Experimental results

formula	activation energy of diffusion (lab-measured) [eV]
Ti (P63/mmc, hcp, for H)	0.54
Ta (Im-3m, bcc, self-diffusion, component assigned to divacancy mechanism, for Ta)	5.74
InAs (for Zn, 873 to 1073 K)	0.965
Zr (diffusion of Si into the metal; T is the average temperature, for Si, 1373 K)	2.4176
Cu (for Ni)	2.4111
NaCl (doped with 600 ppm Ca, for Ca, 633 to 773 K)	0.87
K (low-temperature term of two-exponential fit, for K)	0.386
Si (interstitial mechanism contribution, for Si)	4.95
CdTe (saturated Cd pressure, for Te, 873 to 1173 K)	1.42
Si (for O)	2.44
Ge (intrinsic, tracer self-diffusion, for Ge, 822 to 1164 K)	3.14
Ar (solid, for Ar, 78 K)	0.18
Si (mean of several measurements, above about 800 C, for Bi)	3.66
LiF (for Na)	1.6955
ZnO (interstitial (nonaligned) In, ion implanted, for In, along c, 1123 to 1323 K)	1.78
Si (for As)	3.9
NbH0.784 (β, for H, 163 to 193 K)	0.23
Si (doubly negative vacancy term, scales (n/ni)^2, for P)	4.37
W (Im-3m, bcc, for W)	6.5
ZnO (powder, in zinc vapour, for Zn, 993 to 1113 K)	3.32
Ta (Im-3m, bcc, self-diffusion, component assigned to monovacancy mechanism, for Ta)	4.29
SiO2 (amorphous, Cu+ drift-diffusion under +1 MV/cm field, for Cu)	1.82
SiO2 (amorphous, for D)	0.391
GaSb (for Sb)	3.45